Experimental results

[measured] Fe2GeO5 (powder, kyanite, 298 K): unit cell = a = 7.518 Å, b = 8.354 Å, c = 5.91 Å
[measured] Co3S4 (Fd-3m, linnaeite, spinel type): unit cell = a = 9.41 Å
[measured] AuZn3 (γ2 cP32): unit cell = a = 7.9 Å
[measured] I0.72Co4Sb12 (Im-3, skutterudite): unit cell = a = 9.121 Å
[measured] K2Mg2(SO4)3 (P213, langbeinite): unit cell = a = 9.98 Å
[measured] Al3Ni (ε, oP16): unit cell = a = 6.61 Å
[measured] Fe2N (orthorhombic, Co2N type): unit cell = a = 2.764 Å
[measured] (Fe4B4)19Pr21 (P42/n): unit cell = a = 7.158 Å, c = 74.18 Å
[measured] CsSc(SO4)2 (P321, powder, trigonal, anhydrous alum type): unit cell = c = 8.725 Å
[measured] PbCu3(OH)(NO3)(SeO3)3(H2O)0.5: unit cell = a = 7.761 Å, b = 9.478 Å, c = 9.514 Å
[measured] Sm3Co11B4 (P6/mmm, Ce3Co11B4 type, 298 K): unit cell = c = 9.796 Å
[measured] GdAl12O18N (hexagonal): unit cell = a = 5.561 Å, c = 21.793 Å
[measured] Zn0.5Cd1.5SnO4 (Fd-3m, spinel): unit cell = a = 9.03 Å
[measured] In2Te3 (F-43m, α, ordered-vacancy zincblende type, probably mixture of two ordered phases): unit cell = a = 18.486 Å
[measured] (Na0.82K0.18)2Ca(CO3)2 (high-temperature hexagonal, at high temperature, above 340 C): unit cell = a = 5.05 Å, c = 12.85 Å
[measured] Tl4PbI6: unit cell = a = 19.117 Å, b = 9.877 Å, c = 4.586 Å
[measured] B (tetragonal): unit cell = c = 5.06 Å
[measured] CdTe (zincblende, 298 K): unit cell = a = 6.482 Å
[measured] XeF4 (monoclinic): unit cell = c = 5.771 Å
[measured] Tb3Os4Ge13 (Pm-3n, Pr3Rh4Sn13 type): unit cell = a = 9.002 Å
[measured] Cu2MnSiS4 (orthorhombic): unit cell = b = 6.446 Å
[measured] NbC0.996 (cubic): unit cell = a = 4.47 Å
[measured] Nb2C (hexagonal): unit cell = a = 3.127 Å, c = 4.972 Å
[measured] GdPdTl (P-62m, Fe2P type): unit cell = a = 7.766 Å, c = 3.809 Å
[measured] Ni44.4Mn36.2Sn14.9Cu4.5 (Fm-3m, polycrystal, cubic Heusler austenite, 298 K): unit cell = a = 5.991 Å
[measured] FeAl2O4 (Fd-3m, spinel): unit cell = a = 8.149 Å
[measured] MnTe (P63/mmc, NiAs type): unit cell = a = 4.13 Å, c = 6.73 Å
[measured] Zr3N4 (cubic): unit cell = a = 6.74 Å
[measured] HoOCl: unit cell = a = 3.893 Å, c = 6.602 Å
[measured] TmBa2Cu3O7 (orthorhombic): unit cell = b = 3.878 Å
[measured] PuF3 (P-3c1, powder, LaF3 type, along a): unit cell = a = 7.092 Å
[measured] PrCoO3 (Pm-3m, perovskite): unit cell = a = 3.76 Å